## MoTe2 (layer-type structure)
Experimental results
band gap: 1.0 eV

## KF (Fm-3m, rocksalt)
Experimental results
band gap: 10.7 eV

## CeO2 (Fm-3m, fluorite, O 2p to Ce 4f transition, approximate)
Experimental results
band gap: 3.2 eV

## CdS (bulk, from absorption edge at 515 nm)
Experimental results
band gap: 2.42 eV

## CuInTe2 (I-42d, chalcopyrite, 300 K)
Experimental results
band gap: 0.96 eV

## As2Se3
Experimental results
band gap: 2.1 eV

## ZnTe (direct, 298 K)
Experimental results
band gap: 2.25 eV

## LiI (film, absorption shoulder assigned to onset of band-to-band transitions, optical absorption)
Experimental results
band gap: 5.9 eV

## GaAs0.6P0.4 (composition approximate)
Experimental results
band gap: 2.0 eV

## Cu2CdSiS4 (orthorhombic)
Experimental results
band gap: 2.45 eV

## InAs (direct)
Experimental results
band gap: 0.43 eV

## CuNbO3 (approximate value)
Experimental results
band gap: 2.0 eV

## K2Hg3Sn2S8 (α, orthorhombic)
Experimental results
band gap: 2.4 eV

## PbO
Experimental results
band gap: 2.76 eV

## YVO4
Experimental results
band gap: 3.8 eV

## Sr4Ta2O9 (powder, cubic)
Experimental results
band gap: 4.81 eV

## Ga4SnS7 (monoclinic)
Experimental results
band gap: 3.1 eV

## Ta2O5 (300 K)
Experimental results
band gap: 4.2 eV

## GaN (extrapolated to 0 K, 0 K)
Experimental results
band gap: 3.5 eV

## Cs2Sn3S11 (monoclinic)
Experimental results
band gap: 2.64 eV

## GaN (bulk)
Experimental results
band gap: 3.4 eV

## TaON (monoclinic)
Experimental results
band gap: 2.29 eV

## GaAs0.61P0.39
Experimental results
band gap: 1.9 eV

## SiC (P63mc, 4H, excitonic gap, approximate, 300 K)
Experimental results
band gap: 3.24 eV

## C (diamond)
Experimental results
band gap: 5.43 eV

## WSe2 (monolayer, electronic gap of MBE-grown monolayer, before chemical treatment, scanning tunneling spectroscopy)
Experimental results
band gap: 2.1 eV

## AlSb (F-43m, zincblende, indirect, 298 K)
Experimental results
band gap: 1.6 eV

## Cu2BaSnS4 (trigonal)
Experimental results
band gap: 1.95 eV

## AlN (P63mc, wurtzite, direct, unstrained, optical reflectance, 1.7 K)
Experimental results
band gap: 6.1 eV

## BiOBr (P4/nmm, matlockite, indirect, approximate value)
Experimental results
band gap: 2.7 eV

## GaN (film, strained Mg-doped layer; free exciton energy plus exciton binding energy, reflectance, 1.7 K)
Experimental results
band gap: 3.49 eV

## CuInS2 (thermal gap, 300 K)
Experimental results
band gap: 1.5 eV